Experimental results

- Si (optical, 77 K): band gap (measured) 1.16 eV
- TiS2: band gap (measured) 0.17 eV
- CsCdYSe3 ((001) face, orthorhombic): band gap (measured) 2.54 eV
- Cu2S (approximate, stoichiometry varies): band gap (measured) 1.2 eV
- InP (lightly doped, 300 K): band gap (measured) 1.3 eV
- TiO2 (undoped, thermal gap from high-temperature slope of log minimum conductivity vs 1/T, extrapolated to 0 K, minimum electrical conductivity): band gap (measured) 3.16 eV
- Si (amorphous, film, solar-cell material, probably hydrogenated): band gap (measured) 1.7 eV
- BiSI (film, direct): band gap (measured) 1.57 eV
- Si0.7Ge0.3: band gap (measured) 0.95 eV
- SnO2 (tetragonal, bulk value): band gap (measured) 3.6 eV
- SrTiO3 (cubic): band gap (measured) 3.25 eV
- ZnO (direct, mainly room-temperature values): band gap (measured) 3.2 eV
- SnS2 (n-type, few-layer 2D material): band gap (measured) 2.2 eV
- AgInSe2 (chalcopyrite, direct, 298 K): band gap (measured) 1.24 eV
- (CuAg)0.15In0.3Zn1.4S2: band gap (measured) 1.9 eV
- Ga2O3: band gap (measured) 4.8 eV
- CrSBr (direct, approximate value): band gap (measured) 1.5 eV
- WS2 (2H, bulk): band gap (measured) 1.35 eV
- CdSnAs2 (reflectance spectra, 300 K): band gap (measured) 0.27 eV
- CdS (film, direct, polycrystalline film): band gap (measured) 2.4 eV
- CuInSe2 (direct, p-type): band gap (measured) 1.04 eV
- ZnS (direct; zincblende or wurtzite not distinguished): band gap (measured) 3.6 eV
- HfS2 (C6, indirect): band gap (measured) 1.96 eV
- NbS3 (type II, Peierls (CDW) gap 2Δ, below the Peierls transition, resistivity): band gap (measured) 0.38 eV
- Ga0.85Al0.15As (direct, Schottky barrier photoresponse, 300 K): band gap (measured) 1.6 eV
- Cu3BiS3 (approximate value): band gap (measured) 1.4 eV
- Si (amorphous, film, solar-cell film): band gap (measured) 1.7 eV
- SrTiO3 (bulk): band gap (measured) 3.2 eV
- CdS (F-43m, zincblende, direct, 300 K): band gap (measured) 2.5 eV
- ZnS (near room temperature): band gap (measured) 3.6 eV
- AgI (P63mc, β (wurtzite), liquid-helium temperature where available): band gap (measured) 3.02 eV
- Al2Te3 (P63mc, hexagonal): band gap (measured) 2.3 eV